{"formula": "C (diamond, highest value, n-type deuterated boron-doped diamond, 300 K)", "source": "experimental", "electron mobility [cm²/(V s)]": 430}
{"formula": "Bi3Se2Te (film, 3.6e+20 carriers per cm³, n-type, nanocrystalline PLD film, 298 K)", "source": "experimental", "electron mobility [cm²/(V s)]": 34.4}